Measured properties

FeO (Fm-3m, cubic, Fe1-xO, elastic, 298 K) by measurement -> Debye temperature 494 K
KF (Fm-3m, rock salt, Hill average of room-temperature elastic constants, elastic, 300 K) by measurement -> Debye temperature 316.4 K
H2O (ice, calorimetric) by measurement -> Debye temperature 220 K
Cu (from low-temperature T^3 slope, calorimetric) by measurement -> Debye temperature 343.2 K
Ne (solid, Debye fit where cv is half the Dulong-Petit value, calorimetric) by measurement -> Debye temperature 63 K
Nd1.143Fe4B4 (calorimetric) by measurement -> Debye temperature 540 K
H2 (solid, para-hydrogen, calorimetric) by measurement -> Debye temperature 122 K
La2S3 (I-43d, γ, Th3P4-defect structure) by measurement -> Debye temperature 285 K